NpAl₂ is a metal (E_g = 0 eV).

For Al₂Y, the band gap is zero.